Reported measurements

In the laboratory, Cr2S3 (hexagonal, 298 K) shows a density of 3.8 g/cm³. According to lab measurements, Ba(Ca0.33Nb0.67)O3 (perovskite-type) has a density of 5.903 g/cm³. According to lab measurements, ZrB (cubic, theoretical density) has a density of 6.48 g/cm³. According to lab measurements, Ge (amorphous, film, approximate, substrate temperature below 250 C) has a density of 4.7 g/cm³. According to lab measurements, SbI3 (trigonal, 298 K) has a density of 5.01 g/cm³. In the laboratory, KAl3Si3O10(OH)2 (muscovite) shows a density of 2.8 g/cm³. According to lab measurements, V2O3 (given as specific gravity) has a density of 4.87 g/cm³. According to lab measurements, Ta (rounded to integer) has a density of 17 g/cm³. According to lab measurements, SiO2 (low tridymite (monoclinic)) has a density of 2.26 g/cm³. According to lab measurements, U (approximate value, 293 K) has a density of 18.95 g/cm³. According to lab measurements, Mg3(PO4)2 (P21/c, farringtonite, calculated from X-ray cell) has a density of 2.76 g/cm³. In the laboratory, MgSiO3 (enstatite (orthorhombic), 293 K) shows a density of 3.18 g/cm³. According to lab measurements, NaN3 has a density of 1.8 g/cm³. In the laboratory, Ca2SiO4 (orthorhombic, second of two orthorhombic forms listed) shows a density of 2.97 g/cm³. According to lab measurements, Pu3Ga (P4/mmm, α (low temperature), partially ordered SrPb3 type) has a density of 14.42 g/cm³. In the laboratory, Al4(PO4)3(OH)3 (trolleite, monoclinic) shows a density of 3.115 g/cm³.